Measured properties

[experimental] TlBr (Pm-3m, CsCl structure, polaron mass, R point): electron mass = 0.53 m_e
[experimental] SiC (4H, density-of-states, per conduction band minimum): electron mass = 0.39 m_e
[experimental] HgTe (2e+15 carriers per cm³, bulk): electron mass = 0.029 m_e
[experimental] RbCl (Fm-3m, NaCl structure, band mass, not polaron mass): electron mass = 0.52 m_e
[experimental] Ge (density-of-states, per valley, 300 K): electron mass = 0.22 m_e
[experimental] SiC (P63mc, 4H, axially averaged analysis, along c): electron mass = 0.29 m_e
[experimental] Si (under uniaxial strain, transverse): electron mass = 0.19 m_e
[experimental] PbSe (Fm-3m, NaCl type, transverse, 4.2 K): electron mass = 0.04 m_e
[experimental] PbSe (Fm-3m, rock-salt, longitudinal): electron mass = 0.069 m_e
[experimental] GaP (F-43m, zincblende, transverse): electron mass = 0.25 m_e
[experimental] Ge (300 K): electron mass = 0.22 m_e
[experimental] GaAs (central conduction band minimum): electron mass = 0.07 m_e
[experimental] InP (zincblende): electron mass = 0.079 m_e
[experimental] Cu2O: electron mass = 0.96 m_e
[experimental] ZnS (density-of-states, 298 K): electron mass = 0.34 m_e
[experimental] GaAs (band edge, bulk): electron mass = 0.067 m_e